composition	hole mobility (experimental) [cm²/(V s)]
CdSe (grown by static sublimation, drift, 298 K)	20
LaCuOTe (P4/nmm, 1.3e+17 carriers per cm³, bulk, 298 K)	80.6
GaAs0.98Sb0.02 (film, 1.3e+16 carriers per cm³, vapour-grown epitaxial single crystal, 300 K)	190
ZnO (film, 4.5e+17 carriers per cm³, p-type, N-doped, MBE-grown, approximate value, Hall)	1
BP (purest material, drift, 300 K)	500
Bi0.875Ba0.125CuSeO (polycrystal, textured, three hot-forging steps, approximate)	4.2
SiC (6H, p-type, maximum for carrier densities 1e15 to 3e18 cm-3, Hall)	32
GaS	80
GaAs (maximum value, 300 K)	400
Hg0.79Cd0.21Te (1.8e+16 carriers per cm³, p-type, vacancy doped, bulk, annealed 320 C 10 min, Hall, 77 K)	300
AgBr (Fm-3m, NaCl type, intrinsic or lightly doped, 300 K)	2
Si (300 K)	470